Task: give the experimental result for GaTeCl7.
Answer: melting point 158 °C

Q: What melting point has been measured for FeS?
A: 1189 °C.

Q: What melting point has been measured for P (white (α-P4))?
A: 44.1 °C.

Q: What melting point has been measured for Bi (rhombohedral)?
A: 271.3 °C.

Task: give the experimental result for Rb2S (cubic).
Answer: melting point 425 °C

Task: give the experimental result for KCaCl3.
Answer: melting point 754 °C

Q: What melting point has been measured for Au0.495Cd0.505 (Pm-3m, B2)?
A: 626 °C.

Q: What melting point has been measured for PbS (congruent)?
A: 1143 °C.

Q: What melting point has been measured for H3AsO4(H2O)0.5 (orthorhombic)?
A: 35.5 °C.

Task: give the experimental result for MgO (face-centred cubic).
Answer: melting point 2800 °C

Task: give the experimental result for Mg2GeO4.
Answer: melting point 1855 °C

Q: What melting point has been measured for Cr?
A: 1898 °C.

Task: give the experimental result for Sr (bcc).
Answer: melting point 777 °C

Q: What melting point has been measured for HgCl2?
A: 278 °C.

Q: What melting point has been measured for As4O6?
A: 278 °C.

Task: give the experimental result for NbNi3.
Answer: melting point 1403 °C

Task: give the experimental result for COCl2.
Answer: melting point -126 °C

Q: What melting point has been measured for La?
A: 918 °C.

Task: give the experimental result for TiO2 (approximate).
Answer: melting point 1850 °C

Q: What melting point has been measured for H2O (hexagonal ice)?
A: 0 °C.

Task: give the experimental result for ZrC (Fm-3m, rocksalt, congruent).
Answer: melting point 3420 °C

Task: give the experimental result for Be3Al2Si6O18 (beryl).
Answer: melting point 1410 °C

Q: What melting point has been measured for NaAl(AsO4)F (durangite, monoclinic, congruent)?
A: 775 °C.

Task: give the experimental result for Na2Ga2GeS6 (orthorhombic, congruent).
Answer: melting point 811 °C